Q: What Curie temperature has been measured for MnFe0.5Cr1.5O4 (Fd-3m, spinel)?
A: 240 K.

Task: give the experimental result for Ni (cubic).
Answer: Curie temperature 631 K